Reported measurements

Experiment gives MnCr2O4 (spinel, bulk, loaded with 2 wt% Ni and 2 wt% Ru, for O, 973 K) a diffusion coefficient of 2.6e-15 cm²/s.